Measured properties

As measured, Cu3N (298 K) is found to have a heat capacity of 22 cal/(mol K).
As measured, AgCl (300 K) is found to have a heat capacity of 12.4 cal/(mol K).
As measured, Ag (298 K) is found to have a heat capacity of 6.092 cal/(mol K).
Sc (P63/mmc, close-packed hexagonal) was studied experimentally, and its heat capacity equals 6.09 cal/(mol K).
As measured, PuF6 (298 K) is found to have a heat capacity of 40 cal/(mol K).
Mo (298.16 K) was studied experimentally, and its heat capacity equals 5.87 cal/(mol K).
As measured, SnS (298 K) is found to have a heat capacity of 11.8 cal/(mol K).
As measured, Zr (298 K) is found to have a heat capacity of 6.3624 cal/(mol K).
As measured, NaAlSi2O6 (dehydrated analcite, 298 K) is found to have a heat capacity of 39.3 cal/(mol K).
As measured, Li2O2 (hexagonal, 298 K) is found to have a heat capacity of 16.9 cal/(mol K).
As measured, Au (298 K) is found to have a heat capacity of 6.05 cal/(mol K).
Rh (298.15 K) was studied experimentally, and its heat capacity equals 5.958 cal/(mol K).
As measured, MgFe2O4 (298 K) is found to have a heat capacity of 34.35 cal/(mol K).
Mo2S3 (298 K) was studied experimentally, and its heat capacity equals 28.06 cal/(mol K).
As measured, Mg2Si (293 K) is found to have a heat capacity of 17.6 cal/(mol K).
As measured, C (graphite, natural graphite, 298 K) is found to have a heat capacity of 2.038 cal/(mol K).
Al2(SO4)3(H2O)18 (mean over range, 288 to 325 K) was studied experimentally, and its heat capacity equals 235 cal/(mol K).
Fe7S8 (pyrrhotite, sulfur-rich, 298 K) was studied experimentally, and its heat capacity equals 95.26 cal/(mol K).
B4C (298 K) was studied experimentally, and its heat capacity equals 12.62 cal/(mol K).
As measured, Mg(OH)2 (298 K) is found to have a heat capacity of 18.44 cal/(mol K).
Mg(NO3)2 (298 K) was studied experimentally, and its heat capacity equals 33.92 cal/(mol K).
MgF2 (298 K) was studied experimentally, and its heat capacity equals 14.72 cal/(mol K).
As measured, CoSi2 (293 K) is found to have a heat capacity of 15.62 cal/(mol K).
As measured, Li3N is found to have a heat capacity of 18 cal/(mol K).